Experiments find that PrFeAsO (polycrystal, ZrCuSiAs type, Fe spin-density-wave ordering) has a Néel temperature of 127 K. Experiment gives V2O3 (corundum structure) a Néel temperature of 150 K. Experiments find that RbFeSe2 has a Néel temperature of 248 K. Experiments find that TbNi2B2C (polycrystal, approximate; 1% 57Fe on Ni site) has a Néel temperature of 15 K.